Reported measurements

formula & method & density [g/cm³] \\
\hline
Na3(CrMo6O24H6)(H2O)8 (P-1, directly measured density) & experiment & 2.95 \\